Task: give the experimental result for YB4 (P4/mbm, UB4 type, grown in Al flux).
Answer: density 4.26 g/cm³

Q: What density has been measured for SiO2 (tridymite M (monoclinic))?
A: 2.27 g/cm³.

Task: give the experimental result for TiO2 (rutile).
Answer: density 4.23 g/cm³

Task: give the experimental result for Ba3(CrO4)2 (hexagonal, 298 K).
Answer: density 5.25 g/cm³

Task: give the experimental result for (NH4)2FeCl5(H2O) (orthorhombic).
Answer: density 1.99 g/cm³

Task: give the experimental result for Pt0.9Ir0.1 (composition given as 10% Ir, 293 K).
Answer: density 21.6 g/cm³

Task: give the experimental result for NiAs.
Answer: density 7.8 g/cm³

Task: give the experimental result for Cr3Si.
Answer: density 6.46 g/cm³

Task: give the experimental result for Al2O3 (ceramic, porosity 0 to 5%).
Answer: density 3.97 g/cm³

Task: give the experimental result for CuAlTe2 (I-42d, chalcopyrite).
Answer: density 5.5 g/cm³

Q: What density has been measured for GeBi8Te13 (trigonal, from X-ray cell)?
A: 7.795 g/cm³.

Q: What density has been measured for Ag (average for natural mineral samples)?
A: 10.5 g/cm³.

Task: give the experimental result for VN0.87 (Fm-3m, powder, rock salt (B1), γ, 298 K).
Answer: density 5.988 g/cm³

Task: give the experimental result for H3BO3 (P-1, X-ray density, 105 K).
Answer: density 1.562 g/cm³

Task: give the experimental result for Nd3O4Br (powder, X-ray density).
Answer: density 6.21 g/cm³

Task: give the experimental result for CdTe (cubic).
Answer: density 5.85 g/cm³

Q: What density has been measured for ZnGa2Se4 (defect chalcopyrite structure uncertain)?
A: 5.21 g/cm³.

Task: give the experimental result for Pb5Sb4S11 (β, orthorhombic, calculated from X-ray cell).
Answer: density 6.163 g/cm³

Task: give the experimental result for Ca18Mg2H2(PO4)14 (whitlockite, synthetic, unclear whether X-ray or directly measured).
Answer: density 3.033 g/cm³

Task: give the experimental result for NbF4 (I4/mmm, powder, directly observed density).
Answer: density 4.01 g/cm³

Q: What density has been measured for Be(OH)2?
A: 1.909 g/cm³.

Task: give the experimental result for K (solid at the melting point, 335.1 K).
Answer: density 0.851 g/cm³

Q: What density has been measured for Eu4LuSn3S12 (orthorhombic, calculated from X-ray cell)?
A: 5.595 g/cm³.

Task: give the experimental result for CaCl2(H2O)6 (trigonal, 290 K).
Answer: density 1.68 g/cm³